Measured properties

Experiment gives Be3Al2Si6O18 (beryl (goshenite), colourless natural gem variety) a birefringence of 0.008.
Experiments find that NH4B4O6F has a birefringence of 0.117.